- LiF (300 K): Debye temperature (lab-measured) 630 K
- Nb3Ge (crystalline, 0 K limit, calorimetric): Debye temperature (lab-measured) 302 K
- AuGa2 (Fm-3m, CaF2 type, from 1.4-4.2 K heat capacity, calorimetric): Debye temperature (lab-measured) 192 K
- Ti0.3Mo0.7 (Im-3m, bcc (β), calorimetric): Debye temperature (lab-measured) 410 K